Values from experiment

SiO2 (amorphous) was studied experimentally, and its shear modulus equals 31 GPa.

CaF2 (Fm-3m) was studied experimentally, and its shear modulus equals 42 GPa.

As measured, Al2O3 (fiber, 20 um diameter, 296 K) is found to have a shear modulus of 154 GPa.

As measured, Hf (Voigt-Reuss-Hill average from elastic constants) is found to have a shear modulus of 56 GPa.

C (amorphous, amorphous carbon) was studied experimentally, and its shear modulus equals 9 GPa.